Values from experiment

ZnO (for Zn-O) | measured | bond length 2 Å
RuP2 (loellingite, for P-P, 298 K) | measured | bond length 2.2 Å